Ni0.81Fe0.19 (film, electroplated Permalloy) by measurement -> Vickers hardness 120 kgf/mm²
Cr3C2 (orthorhombic) by measurement -> Vickers hardness 2280 kgf/mm²
Ta0.98O0.02 (oxygen in solution in Ta, from smoothed data) by measurement -> Vickers hardness 440 kgf/mm²
NiTeSe (kitkaite, load subscript 2, presumably 2 gf) by measurement -> Vickers hardness 110 kgf/mm²
Pd0.36Co0.64 (annealed, approximate) by measurement -> Vickers hardness 200 kgf/mm²
B4C (HV0.1) by measurement -> Vickers hardness 3200 kgf/mm²
Cr23C6 by measurement -> Vickers hardness 791 kgf/mm²
Ag4SeS (P212121, aguilarite, 25 g load) by measurement -> Vickers hardness 23 kgf/mm²
ZnSe by measurement -> Vickers hardness 107.4 kgf/mm²
HfB2 by measurement -> Vickers hardness 2900 kgf/mm²
W0.33NbMoTa (Im-3m, polycrystal, bcc, laser cladding deposited) by measurement -> Vickers hardness 485 kgf/mm²
MoB (ceramic, tetragonal) by measurement -> Vickers hardness 1570 kgf/mm²
Nb (polycrystal, 99.9% pure, interstitial impurities, recrystallized) by measurement -> Vickers hardness 115 kgf/mm²
W (300 K) by measurement -> Vickers hardness 351 kgf/mm²
MnO2 (pyrolusite, natural mineral, 100 g load, average perpendicular to fibres) by measurement -> Vickers hardness 76 kgf/mm²
Si3N4 (ceramic, commercial-type ball used as wear counterbody) by measurement -> Vickers hardness 1700 kgf/mm²